Q: What thermal conductivity has been measured for Si (doped about 1e17 cm-3, 300 K)?
A: 1.5 W/(cm K).

Task: give the experimental result for Al2O3 (ruby, Cr-doped, in the basal plane).
Answer: thermal conductivity 0.33 W/(cm K)

Q: What thermal conductivity has been measured for CdS (lattice part, along c, 300 K)?
A: 0.2 W/(cm K).

Q: What thermal conductivity has been measured for C (Fd-3m, film, diamond, CVD polycrystalline film 0.38 mm thick, in-plane, sample SQ-F-B)?
A: 4.1 W/(cm K).

Q: What thermal conductivity has been measured for LiAlSi2O6 (ceramic, β-spodumene, 10% apparent porosity, 1133.2 K)?
A: 0.014 W/(cm K).

Task: give the experimental result for Si (Fd-3m, diamond, 300 K).
Answer: thermal conductivity 1.3 W/(cm K)

Task: give the experimental result for ThO2 (1200 K).
Answer: thermal conductivity 0.033 W/(cm K)

Task: give the experimental result for TiC (sample density 4.77 g/cm3, 2181 K).
Answer: thermal conductivity 0.44 W/(cm K)

Task: give the experimental result for KCl (140 K).
Answer: thermal conductivity 0.17 W/(cm K)

Q: What thermal conductivity has been measured for MnSi (polycrystal, 573 K)?
A: 0.1 W/(cm K).

Task: give the experimental result for Cs (273 K).
Answer: thermal conductivity 0.36 W/(cm K)

Q: What thermal conductivity has been measured for ZnGeAs2 (I-42d, chalcopyrite)?
A: 0.11 W/(cm K).

Q: What thermal conductivity has been measured for Au (Fm-3m, fcc)?
A: 3.1 W/(cm K).

Task: give the experimental result for Sn (200 K).
Answer: thermal conductivity 0.73 W/(cm K)

Task: give the experimental result for Cd (purity at least 99.9%, 70 K).
Answer: thermal conductivity 1.1 W/(cm K)

Task: give the experimental result for C (polycrystal, graphite, pyrographite, oriented crystallites, along c).
Answer: thermal conductivity 0.025 W/(cm K)

Q: What thermal conductivity has been measured for Bi?
A: 0.075 W/(cm K).

Task: give the experimental result for C (Fd-3m, polycrystal, diamond, CVD plate, in-plane, isotopically enriched, 0.055% 13C, 298 K).
Answer: thermal conductivity 22 W/(cm K)

Task: give the experimental result for ZrC (300 K).
Answer: thermal conductivity 0.2 W/(cm K)

Q: What thermal conductivity has been measured for As (gray, rhombohedral, 298 K)?
A: 0.5 W/(cm K).

Task: give the experimental result for Ni (fcc, 273 to 373 K).
Answer: thermal conductivity 0.88 W/(cm K)

Task: give the experimental result for SiC (P63mc, 6H, n-type, N impurity 1e17 per cm3, in the basal plane, 85 K).
Answer: thermal conductivity 35 W/(cm K)

Task: give the experimental result for TiB2.
Answer: thermal conductivity 0.66 W/(cm K)

Task: give the experimental result for Fe3O4 (magnetite, annealed at 1500 K in CO/CO2, vacancy concentration 2e17 cm-3, 118.43 K).
Answer: thermal conductivity 0.13 W/(cm K)

Q: What thermal conductivity has been measured for SiC (P63mc, 6H, N-doped, 5e16 cm-3 nitrogen, in the basal plane, 300 K)?
A: 3.6 W/(cm K).

Q: What thermal conductivity has been measured for Ag0.798Pd0.202 (polycrystal, annealed)?
A: 0.92 W/(cm K).

Task: give the experimental result for CaO (ceramic, 91% dense (8.75% porosity), 1196 K).
Answer: thermal conductivity 0.074 W/(cm K)

Task: give the experimental result for Si (373.2 K).
Answer: thermal conductivity 1.1 W/(cm K)

Task: give the experimental result for TaB2.
Answer: thermal conductivity 0.11 W/(cm K)

Task: give the experimental result for Re (P63/mmc, hcp (A3), 273 K).
Answer: thermal conductivity 0.48 W/(cm K)

Task: give the experimental result for C (diamond, type II, 300 K).
Answer: thermal conductivity 20 W/(cm K)

Q: What thermal conductivity has been measured for BN (F-43m, zinc blende, highest experimentally achieved, 300 K)?
A: 7.4 W/(cm K).